Laboratory data

Measurements on Fe65Al30Ga5 (Pm-3m, B2, magnetic ordering temperature, order type ambiguous) yield a Curie temperature of 400 K.

By experiment, one obtains for VAu4 (I4/m, Ni4Mo type, ordered) a Curie temperature of 61 K.